Experimental results

Al0.58Li0.32MnO2(OH)2 (lithiophorite, monoclinic) was studied experimentally, and its unit cell equals a = 5.06 Å, b = 2.916 Å, c = 9.55 Å.
As measured, Mn3Ga (P63/mmc, film, D0_19, sputtered film on Pt (111)) is found to have a unit cell of c = 4.377 Å.
PbTeO3 (orthorhombic (plumbotellurite)) was studied experimentally, and its unit cell equals a = 8.423 Å, b = 13.739 Å, c = 9.199 Å.
(NH4)12Te6Mo12O60(H2O)8 (R-3) was studied experimentally, and its unit cell equals a = 24.523 Å, c = 9.934 Å.